Values from experiment

Experiment gives Si (film, thermal oxide on (001) p-type Si, not implanted, with SiO2, SiO2's edge is higher) a size of the conduction band offset of 2.93 eV.

Experiments find that CuInSe2 (film, Cu-poor polycrystalline CuInSe2, chemical-bath CdS, S/Se intermixed interface, with CdS) has a size of the conduction band offset of 0 eV.

Experiments find that Ta2O5 (derived from measured valence band offset, with Si, Ta2O5's edge is higher) has a size of the conduction band offset of 0.3 eV.

Experiments find that Al2O3 (film, ALD Al2O3 on PLD film, type I, with (Al0.5Ga0.5)2O3, Al2O3's edge is higher) has a size of the conduction band offset of 0.92 eV.

Experiments find that CdTe ((110) face, crystalline CdTe on cleaved GaAs(110), with GaAs) has a size of the conduction band offset of 0.13 eV.

Experiment gives Lu2O3 (film, with Si) a size of the conduction band offset of 1.9 eV.

Experiments find that ZrO2 (derived from measured valence band offset, with Si, ZrO2's edge is higher) has a size of the conduction band offset of 1.4 eV.

Experiment gives Al0.25Ga0.75N (with GaN) a size of the conduction band offset of 0.36 eV.

Experiments find that (Al0.35Ga0.65)2O3 (β, ALD Al2O3, type I, with Al2O3, Al2O3's edge is higher) has a size of the conduction band offset of 1.27 eV.